Reported measurements

HgO (298 K) | measured | formation enthalpy -90.77 kJ/mol
CaAl2Si2O8 (anorthite, from the elements, adjusted for consistency with phase equilibria, 298 K) | measured | formation enthalpy -4228.7 kJ/mol
SnBr2 (298 K) | measured | formation enthalpy -265.8 kJ/mol
PbF2 (orthorhombic) | measured | formation enthalpy -679 kJ/mol
SnO2 (tetragonal, 293 K) | measured | formation enthalpy -581 kJ/mol
CrO3 (298 K) | measured | formation enthalpy -571 kJ/mol
AlF3 (298 K) | measured | formation enthalpy -1491 kJ/mol
MnSi (298 K) | measured | formation enthalpy -60.7 kJ/mol
Co(NH3)6(NO3)3 (tetragonal) | measured | formation enthalpy -1291 kJ/mol
NbO2 (tetragonal, 298 K) | measured | formation enthalpy -795 kJ/mol
Fe3O4 | measured | formation enthalpy -1060 kJ/mol
Cu2SnS3 (from measured reaction enthalpy plus reference data, 298 K) | measured | formation enthalpy -263.79 kJ/mol
Ca(IO3)2 (P21/c, lautarite, 298.15 K) | measured | formation enthalpy -1003 kJ/mol
HfC (Fm-3m, NaCl-type) | measured | formation enthalpy -208 kJ/mol
Li2O (298 K) | measured | formation enthalpy -596.5 kJ/mol
KCr(SO4)2 (trigonal) | measured | formation enthalpy -2352 kJ/mol
NH4ClO4 (Pnma, orthorhombic, 298 K) | measured | formation enthalpy -290.6 kJ/mol
Al2O3 (298 K) | measured | formation enthalpy -1670 kJ/mol
Ba3N2 | measured | formation enthalpy -376 kJ/mol
CuO (tenorite, 298 K) | measured | formation enthalpy -155.4 kJ/mol
TaH0.5 | measured | formation enthalpy -19 kJ/mol
Rb2UO4 (298.15 K) | measured | formation enthalpy -1922.7 kJ/mol
CsF (Fm-3m, B1, 298 K) | measured | formation enthalpy -530.8 kJ/mol
OsSi2 | measured | formation enthalpy -114.7 kJ/mol
Cu3P (298 K) | measured | formation enthalpy -151.5 kJ/mol
LaNi4Mn (P6/mmm, CaCu5 type, 298 K) | measured | formation enthalpy -133.9 kJ/mol
Ca3Ti2O7 (298 K) | measured | formation enthalpy -3999.1 kJ/mol
WO3 (α, 298 K) | measured | formation enthalpy -842.9 kJ/mol
Er(OH)3 (298.15 K) | measured | formation enthalpy -1422.6 kJ/mol
Co(NO3)2(H2O)6 (298 K) | measured | formation enthalpy -2216 kJ/mol
P4O10 (hexagonal, relative to white phosphorus, 298.15 K) | measured | formation enthalpy -2984 kJ/mol
NaAlSi2O6 (jadeite, 298 K) | measured | formation enthalpy -3032.8 kJ/mol